formula, source, plasma energy [eV]
"CsBiC4 (β, stage 1, in the basal plane)", experimental, 2.5
"Ag (generalized Drude model with eps infinity, optical frequencies)", experimental, 9.1
"Rb3C60 (approximate, Drude fit in far infrared)", experimental, 1.5
Ni, experimental, 4.9
Cu (bulk), experimental, 9.3
(TaSe4)2I (along c), experimental, 1.2
Al (Drude fit with constant interband permittivity), experimental, 12.7
NbSi2 (in the basal plane), experimental, 2